LaFeO3 (approximate value) by measurement -> Néel temperature 750 K
NdBaMn2O6 (A-site-ordered double perovskite) by measurement -> Néel temperature 235 K